Reported measurements

- LaMnO3 (tracer diffusion coefficient D*, for O, 1170 K): diffusion coefficient (experimental) 2e-13 cm²/s
- Al (chemical diffusion, near 0 at% Zn, for Zn, 813 K): diffusion coefficient (experimental) 6.1e-09 cm²/s
- Ni (for Fe, 1273 K): diffusion coefficient (experimental) 9.4e-12 cm²/s
- Ti (α, for N, 1223 K): diffusion coefficient (experimental) 2.5e-10 cm²/s
- Pd0.448Au0.283Ag0.271 (ternary interdiffusion coefficient, direct term, Ag as dependent component, for Pd, 898 K): diffusion coefficient (experimental) 1.1e-12 cm²/s
- SiO2 (amorphous, for H2O, 573 K): diffusion coefficient (experimental) 1.1e-13 cm²/s
- Al0.47Ni0.18Fe0.35 (bcc, main ternary interdiffusion coefficient, Fe solvent-fixed frame, for Ni, 1277 K): diffusion coefficient (experimental) 1.6e-11 cm²/s
- Ge (fast component, for Te, 1073 K): diffusion coefficient (experimental) 5e-07 cm²/s
- Al2O3 (sapphire, for O, 1473 K): diffusion coefficient (experimental) 4.2e-20 cm²/s
- MgH2 (P42/mnm, tetragonal, for H, 306 K): diffusion coefficient (experimental) 1.1e-16 cm²/s
- Nb0.98W0.02 (polycrystal, for Zr, 2680 K): diffusion coefficient (experimental) 3.86e-08 cm²/s
- PbSe (film, epitaxial film, atomic hydrogen, for H, 344 K): diffusion coefficient (experimental) 1.4e-13 cm²/s
- Cd0.23Hg0.77Te (individual chemical diffusion coefficient in CdTe/HgTe couple, Te excess, for Hg, 863 K): diffusion coefficient (experimental) 1e-09 cm²/s
- Ge (for Cu, 773 K): diffusion coefficient (experimental) 2.8e-05 cm²/s
- Pb (initial concentration 1.26 at% Mg, for Mg, 543 K): diffusion coefficient (experimental) 9.4e-10 cm²/s
- Ti0.96Mo0.04 (β, partial diffusion coefficient, for Ti, 1523 K): diffusion coefficient (experimental) 6.72e-09 cm²/s
- Mg (for Ce, 858 K): diffusion coefficient (experimental) 8.2e-09 cm²/s
- Fe2O3 (frozen-in disorder, for Rn, 800 K): diffusion coefficient (experimental) 2.3e-14 cm²/s
- Pb (initial concentration 2 at% Tl, for Tl, 493 K): diffusion coefficient (experimental) 2.8e-11 cm²/s
- Sn (I41/amd, β, for Sn, along a, 483.9 K): diffusion coefficient (experimental) 9.3e-11 cm²/s
- Co1.21Fe1.79O4 (spinel, self-diffusion, for Fe, 1353 K): diffusion coefficient (experimental) 3.5e-12 cm²/s
- Ag (for In, 1000 K): diffusion coefficient (experimental) 6.6e-10 cm²/s
- ZnO (for O, 1473 K): diffusion coefficient (experimental) 3.5e-14 cm²/s
- Si (for Sb, 1273 K): diffusion coefficient (experimental) 3e-15 cm²/s
- Si (for Al, 1473 K): diffusion coefficient (experimental) 1.74e-11 cm²/s
- Fe (Im-3m, α, for N, 973 K): diffusion coefficient (experimental) 4.4e-07 cm²/s
- Pd (for H, 575.65 K): diffusion coefficient (experimental) 3.95e-05 cm²/s
- La0.90Sr0.10MnO3 (perovskite, tracer D*, pO2 1 atm, for O, 1273 K): diffusion coefficient (experimental) 4.78e-12 cm²/s
- Cu (for Cu, 1173 K): diffusion coefficient (experimental) 3.6e-10 cm²/s
- Si (approximate, read from a graph, for P, 1473 K): diffusion coefficient (experimental) 3e-12 cm²/s
- Fe (γ, chemical diffusion, 0-2 at% Si, for Si, 1479 K): diffusion coefficient (experimental) 4e-10 cm²/s
- Ge (for Ni, 1073 K): diffusion coefficient (experimental) 4.4e-05 cm²/s